palladium diselenide
Gap: 0.4 eV

Cd4GeSe6
Gap: 1.77 eV

Pb2NbO2(SeO3)2Cl
Gap: 3.67 eV

Ba2InSbSe5
Gap: 1.92 eV